Laboratory data

[lab-measured] CuIn(Se0.5S0.5)2: unit cell = a = 5.65 Å, c = 11.28 Å
[lab-measured] CdTl2GeTe4 (tetragonal): unit cell = a = 8.383 Å, c = 7.077 Å
[lab-measured] ReBe2 (P63/mmc, C14): unit cell = a = 4.36 Å, c = 7.1 Å
[lab-measured] SrBi4Ti4O15 (ceramic, orthorhombic, four-layer bismuth layer structure): unit cell = a = 5.432 Å, b = 5.437 Å, c = 40.955 Å
[lab-measured] CaTe (cF8): unit cell = a = 6.36 Å
[lab-measured] CeNiSn (TiNiSi type): unit cell = a = 7.523 Å, b = 4.592 Å, c = 7.561 Å
[lab-measured] RuP2 (loellingite, 298 K): unit cell = b = 5.891 Å
[lab-measured] NaAl3(PO4)2(OH)4 (brazilianite, monoclinic): unit cell = c = 7.103 Å